When Gd21(Fe0.9Co0.1)79 (film) is measured, the magnetic order is ferrimagnetic.
Researchers measured MnAs (ferromagnetic at room temperature) and found that its magnetic order is ferromagnetic.
Researchers measured Gd15.2(Fe0.94Co0.06)84.8 (amorphous, film) and found that its magnetic order is ferrimagnetic.
Researchers measured LaTiO3 (perovskite, Type G, stoichiometric) and found that its magnetic order is antiferromagnetic.
When Dy (below about 85 K) is measured, the magnetic order is ferromagnetic.
When InMnO3 (P63cm, hexagonal YMnO3 type) is measured, the magnetic order is antiferromagnetic.
When MnCr2O4 (spinel, ferrimagnetic spiral, semiquantitative agreement) is measured, the magnetic order is ferrimagnetic.
When La0.5Sr0.5MnO3 (film, epitaxial on LSAT, nearly unstrained, metallic) is measured, the magnetic order is ferromagnetic.
When USb2 is measured, the magnetic order is antiferromagnetic.
Researchers measured FeS (troilite, Fe1-xS, x near 0) and found that its magnetic order is antiferromagnetic.
When Rb2NiCl4(H2O)2 is measured, the magnetic order is antiferromagnetic.
Researchers measured Fe3GeTe2 (atomically thin 2D crystal) and found that its magnetic order is ferromagnetic.
When CoUO4 (4.2 K) is measured, the magnetic order is antiferromagnetic.
Researchers measured FeRh (film, becomes ferromagnetic on heating, 298 K) and found that its magnetic order is antiferromagnetic.
When FeS1.14 (pyrrhotite) is measured, the magnetic order is ferrimagnetic.
When Ni (film, ultrathin film, few atomic layers) is measured, the magnetic order is ferromagnetic.
Researchers measured Fe2(SO4)3 (monoclinic, L-type, net moment near zero at lowest temperatures) and found that its magnetic order is ferrimagnetic.
Researchers measured Rh1.2Co0.8MnSn (Fm-3m, L2_1 Heusler) and found that its magnetic order is ferromagnetic.
When La0.7Pb0.3MnO3 (perovskite) is measured, the magnetic order is ferromagnetic.
When FeGe (C2/m, monoclinic (CoGe type)) is measured, the magnetic order is antiferromagnetic.
When CrSBr (monolayer) is measured, the magnetic order is ferromagnetic.
When Fe3Al (ordered structure) is measured, the magnetic order is ferromagnetic.
Researchers measured TmIr2 (Fd-3m, C15 Laves) and found that its magnetic order is ferromagnetic.
Researchers measured Mn2GeS4 (Pnma, olivine, 4.2 K) and found that its magnetic order is antiferromagnetic.